{"formula": "Ne (solid, triple point, ITS-90 fixed point)", "source": "measured", "melting point [K]": 24.556}
{"formula": "Sr2TiO4", "source": "measured", "melting point [K]": 2128}
{"formula": "Ir", "source": "measured", "melting point [K]": 2707}
{"formula": "AgSbSe2 (Fm-3m, halite)", "source": "measured", "melting point [K]": 910}
{"formula": "BaSiO3 (monoclinic)", "source": "measured", "melting point [K]": 1875}
{"formula": "BiBr3", "source": "measured", "melting point [K]": 491.15}
{"formula": "NH4HF2 (solid)", "source": "measured", "melting point [K]": 398}
{"formula": "BeO (ceramic)", "source": "measured", "melting point [K]": 2839}
{"formula": "MgAg", "source": "measured", "melting point [K]": 1094}
{"formula": "BaF2", "source": "measured", "melting point [K]": 1619}
{"formula": "Pa", "source": "measured", "melting point [K]": 1840}
{"formula": "ZnSb", "source": "measured", "melting point [K]": 819}
{"formula": "NdSe", "source": "measured", "melting point [K]": 2100}
{"formula": "N2 (β, at 1 atm)", "source": "measured", "melting point [K]": 63.14}
{"formula": "GeI4", "source": "measured", "melting point [K]": 417}
{"formula": "Al2O3 (alumina)", "source": "measured", "melting point [K]": 2323}
{"formula": "Nb (very pure sample)", "source": "measured", "melting point [K]": 2770}
{"formula": "VC0.88 (Fm-3m, B1)", "source": "measured", "melting point [K]": 2970}
{"formula": "CaC2", "source": "measured", "melting point [K]": 2673}
{"formula": "SnTe (congruent)", "source": "measured", "melting point [K]": 1079}
{"formula": "PbClF (tetragonal)", "source": "measured", "melting point [K]": 879}
{"formula": "Mg", "source": "measured", "melting point [K]": 925.8}
{"formula": "Th (Im-3m, β, bcc)", "source": "measured", "melting point [K]": 2028}
{"formula": "InSe", "source": "measured", "melting point [K]": 890}
{"formula": "W (Im-3m, bcc)", "source": "measured", "melting point [K]": 3693}
{"formula": "V2O5 (orthorhombic)", "source": "measured", "melting point [K]": 943}
{"formula": "SiO2 (cristobalite)", "source": "measured", "melting point [K]": 2001}
{"formula": "AlSb (F-43m, zincblende)", "source": "measured", "melting point [K]": 1327}
{"formula": "RbBF4", "source": "measured", "melting point [K]": 855}
{"formula": "W2C (P63/mmc, β, congruent, at about 30.2 at.% C)", "source": "measured", "melting point [K]": 3058}
{"formula": "ThO2", "source": "measured", "melting point [K]": 3572}
{"formula": "Ag (commercially pure)", "source": "measured", "melting point [K]": 1230}